Values from experiment

NaFeF4 (NaNbO2F2 type) | measured | unit cell a = 7.908 Å, b = 5.351 Å, c = 7.531 Å